Al2O3 (ceramic, medical-grade, >99.9% alumina, grain size <2.5 um) by measurement -> microindentation hardness 23 GPa
Hf3O (cast specimens) by measurement -> microindentation hardness 9.3 GPa
Hf0.2Zr0.2Ta0.2Nb0.2Ti0.2C (ceramic, load 1.96 N, 95.3% dense) by measurement -> microindentation hardness 22 GPa
USi by measurement -> microindentation hardness 7.5 GPa